Reported measurements

formula & method & core-level binding energy [eV] \\
\hline
Y (4s, for Y) & experiment & 43.8 \\
CeO2 (film, Ce 3d, as-deposited film on stainless steel, 100% Ce4+, for Ce) & experiment & 883 \\